{"formula": "Mo0.98Re0.02 (77 K)", "source": "experimental", "Vickers hardness [kgf/mm²]": 375}
{"formula": "TiO2 (ceramic, sintered, approximate)", "source": "experimental", "Vickers hardness [kgf/mm²]": 700}